Reported measurements

formula & method & exciton binding energy [meV] \\
\hline
CdSe (A exciton) & experiment & 15 \\
GaSe & experiment & 22 \\
ZnO (free exciton, n=1, approximate) & experiment & 60 \\
ZnO (P63mc, zincite, 4.2 K) & experiment & 59 \\